By experiment, one obtains for Cd3As2 (density-of-states) an electron mass of 0.046 m_e. By experiment, one obtains for Bi0.95Sb0.05 (principal mass m3, along axis 3) an electron mass of 0.0065 m_e. Measurements on SiC (β, transverse, 300 K) yield an electron mass of 0.24 m_e. Measurements on PbS yield an electron mass of 0.15 m_e. By experiment, one obtains for PbTe (Fm-3m, rocksalt, L valley, transverse, 300 K) an electron mass of 0.02 m_e. By experiment, one obtains for Sn (α) an electron mass of 0.0236 m_e. By experiment, one obtains for TlTe (density-of-states) an electron mass of 0.03 m_e. By experiment, one obtains for Co0.97Ni0.03SbS (density-of-states, single parabolic band analysis, n-type) an electron mass of 4.24 m_e. Measurements on SiC (alpha, wurtzite, 300 K) yield an electron mass of 0.6 m_e. Measurements on Si (Fd-3m, diamond, density-of-states, per valley, 298 K) yield an electron mass of 0.32 m_e. By experiment, one obtains for InAs (band edge, from Kane-theory analysis of absorption edge, 298 K) an electron mass of 0.024 m_e. By experiment, one obtains for Ge (transverse, 1 K) an electron mass of 0.08152 m_e. Measurements on CdSe (polaron, apparent cyclotron mass, photon energy 3.68 meV) yield an electron mass of 0.12 m_e. Measurements on Hg0.856Cd0.144Te (8e+15 carriers per cm³, at Fermi level, degenerate n-type, 77 K) yield an electron mass of 0.0068 m_e. Measurements on CdS (apparent polaron cyclotron mass, H perpendicular to c, photon energy 0.206 meV, 1.7 K) yield an electron mass of 0.17 m_e. By experiment, one obtains for Si (density-of-states, all equivalent valleys included) an electron mass of 1.08 m_e.